MoRe is a metallic conductor, and has no band gap. HoMo6Se8 is a metal (E_g = 0 eV).